formula	defect level below the conduction band (lab-measured) [eV]
Si (single acceptor (0/-), interstitial Ti, for Ti)	0.09
Ge (donor, low concentration, for Li)	0.01
GaP (F-43m, zincblende, donor, muonium, for Mu)	0.15
CdTe (hydrogenic donor, infinite dilution, for In)	0.014
GaAs (0/+ transition, As on Ga site, EL2 defect, for As antisite)	0.75
Si (for phosphorus-vacancy pair)	0.4
Si (for Hg)	0.33
Si (Fd-3m, diamond, donor, for As)	0.054
GaAs (donor, for As vacancy-Zn acceptor complex)	0.143
Si (for vacancy-Sb complex (E center))	0.43
Si (electron trap E1, for carbon-oxygen-hydrogen (COH) complex)	0.12
Ge (second level of double acceptor, for Mn)	0.37
Si (neutron-irradiated n-type, electron trap, tentative assignment, for divacancy)	0.24
Ge (second acceptor level, substitutional, for Au)	0.2
Ge (acceptor, for Co)	0.3